Experimental results

Be(OH)2 (298 K) was studied experimentally, and its standard entropy equals 47 J/(mol K). KAlSi2O6 (leucite, 298 K) was studied experimentally, and its standard entropy equals 210.7 J/(mol K). As measured, Ca5(PO4)3(OH) (hydroxyapatite, 298 K) is found to have a standard entropy of 398.74 J/(mol K). MnSe (cubic, 298 K) was studied experimentally, and its standard entropy equals 91 J/(mol K). As measured, NaCrO2 (hexagonal, 298 K) is found to have a standard entropy of 81.2 J/(mol K). U (298.15 K) was studied experimentally, and its standard entropy equals 50.2 J/(mol K). SrI2 (298.15 K) was studied experimentally, and its standard entropy equals 159.12 J/(mol K). CoSO4(H2O)6 (298 K) was studied experimentally, and its standard entropy equals 368 J/(mol K). BeCl2 (β, 298 K) was studied experimentally, and its standard entropy equals 75.814 J/(mol K). As measured, SnS (298 K) is found to have a standard entropy of 77 J/(mol K). As measured, Yb2O3 (298 K) is found to have a standard entropy of 133 J/(mol K). Se (trigonal, 298.15 K) was studied experimentally, and its standard entropy equals 42.09 J/(mol K). NaBH4 (298 K) was studied experimentally, and its standard entropy equals 101.3 J/(mol K). Cd (298 K) was studied experimentally, and its standard entropy equals 51 J/(mol K). As measured, U3O8 (298 K) is found to have a standard entropy of 281.8 J/(mol K). As measured, Na (Im-3m, bcc, 298 K) is found to have a standard entropy of 51.1 J/(mol K). As measured, VBr3 (298.15 K) is found to have a standard entropy of 142.3 J/(mol K). As measured, ZrCl2 (298 K) is found to have a standard entropy of 110.04 J/(mol K). As measured, WO2 (298 K) is found to have a standard entropy of 50.5 J/(mol K). As measured, Be2SiO4 (trigonal, 298 K) is found to have a standard entropy of 64.4 J/(mol K). As measured, KIO3 (298 K) is found to have a standard entropy of 152 J/(mol K). As measured, SrO (298.15 K) is found to have a standard entropy of 53.58 J/(mol K). As measured, CuP2 (298 K) is found to have a standard entropy of 81.6 J/(mol K). As measured, MgO (microcrystalline, 298 K) is found to have a standard entropy of 26.95 J/(mol K).